Reported measurements

compound, source, linear thermal expansion coefficient [10⁻⁶/K]
"BaUO3 (mean coefficient, undoped)", experimental, 11
Ti5Si3 (298 K), experimental, 11
"ScVO4 (I41/amd, zircon, along a, 293 to 1473 K)", experimental, 3.9
"Ge (diamond, 298 K)", experimental, 5.5
"Al6Si2O13 (mullite, mean, 298 to 1273 K)", experimental, 5.1
"Al2O3 (ceramic, 99.5% alumina substrate)", experimental, 7.1
Pu (298 K), experimental, 50
Si (20 K), experimental, -0.0025
"NaPO3 (amorphous, Graham glass, below glass transition)", experimental, 25
"Ti (P63/mmc, polycrystal, α (hcp), commercially pure grade 2, about 99.2% Ti, 293 K)", experimental, 8.6
Ag (273 to 1073 K), experimental, 22.06
"As (R-3m, A7, in the basal plane)", experimental, 5
LiI (298 K), experimental, 59.3
Y3Al5O12 (Tm-doped laser crystal), experimental, 7.5
"KCl (Fm-3m, rocksalt, 293 K)", experimental, 37
Fe (273 to 573 K), experimental, 13.5
"U0.80Pu0.20O2 (same for Pu fraction 0.10-0.30, 700 K)", experimental, 10
"Be (polycrystal, hot isostatic pressed, grade I-70H)", experimental, 11.4
ThO2 (mean over a temperature range), experimental, 9.2
"Hg0.847Cd0.153Te (film, 11 um epilayer, out-of-plane, average value, hysteretic sample, along [100], 298 K)", experimental, 5.9
Si (cubic), experimental, 2.62
"Zr2Be17 (mean, 80-600 F, 300 to 589 K)", experimental, 10.1
"BaCeO3 (perovskite, reducing conditions, 298 to 1273 K)", experimental, 11.2
Cr (523 to 753 K), experimental, 10.6